## AgI (β, for I, along a, 353 to 413 K)
Experimental results
activation energy of diffusion: 0.29 eV

## Mg (P63/mmc, hcp, for Mg)
Experimental results
activation energy of diffusion: 1.4 eV

## Ag (tracer, for Sn)
Experimental results
activation energy of diffusion: 1.7 eV

## Si (combined data cover 1100-1400 C, for Si)
Experimental results
activation energy of diffusion: 5.1 eV

## Si (mean of several published measurements, for Bi)
Experimental results
activation energy of diffusion: 3.7 eV

## Si (interstitial diffusion, intrinsic Si, for Co, 973 to 1373 K)
Experimental results
activation energy of diffusion: 0.37 eV

## InP (for Ag, 773 to 1173 K)
Experimental results
activation energy of diffusion: 0.59 eV

## Si (for Se, 1273 to 1583 K)
Experimental results
activation energy of diffusion: 2.6 eV